Task: give the experimental result for BaZnFe6O11 (Y-type hexaferrite).
Answer: unit cell a = 5.876 Å, c = 43.558 Å